Consider LiSAF, which has a bandgap of 10.4 eV. Eg(lead tin tetrafluoride) = 3.5 eV.